Measured properties

In the laboratory, Fe (γ, for Fe, 1317 to 1468 K) shows a diffusion prefactor D0 of 0.18 cm²/s.